formula, source, Knoop hardness [kgf/mm²]
AlN (hexagonal), experimental, 1225